Values from experiment

Task: give the experimental result for Ti (polycrystal, rapidly solidified powder, hot pressed and forged, 298 K).
Answer: Young's modulus 90 GPa

Task: give the experimental result for In (tetragonal).
Answer: Young's modulus 10.7 GPa

Task: give the experimental result for Se (amorphous, 293 K).
Answer: Young's modulus 10.3 GPa

Q: What Young's modulus has been measured for SiC (F-43m, β, 298 K)?
A: 475 GPa.

Task: give the experimental result for Al (fcc, derived from single-crystal elastic constants, along [111]).
Answer: Young's modulus 76.1 GPa

Q: What Young's modulus has been measured for AlN (hexagonal, 293 K)?
A: 343 GPa.

Task: give the experimental result for Ti (P63/mmc, alpha, hcp, commercially pure).
Answer: Young's modulus 115 GPa

Q: What Young's modulus has been measured for Si3N4 (whisker, nominal value)?
A: 379 GPa.